Measurements on KI (limit as T approaches 0 K) yield a Debye temperature of 132 K. By experiment, one obtains for Tb (α′, calorimetric, 0 K) a Debye temperature of 170 K. By experiment, one obtains for Al (fit of heat capacity over whole temperature range, calorimetric) a Debye temperature of 398 K. Measurements on MgO (for T near half the Debye temperature, calorimetric) yield a Debye temperature of 800 K. By experiment, one obtains for TlBr a Debye temperature of 115 K. By experiment, one obtains for Re (calorimetric) a Debye temperature of 416 K. Measurements on La (low-temperature limit, calorimetric) yield a Debye temperature of 145 K. By experiment, one obtains for PbSe (Fm-3m, NaCl type) a Debye temperature of 191 K. By experiment, one obtains for Ta (cubic, elastic, 0 K) a Debye temperature of 264 K. Measurements on GaSb (F-43m, sphalerite, from elastic moduli, at 0 K, elastic, 0 K) yield a Debye temperature of 266 K. By experiment, one obtains for La (hexagonal) a Debye temperature of 142 K. By experiment, one obtains for Rh (Fm-3m, fcc) a Debye temperature of 480 K.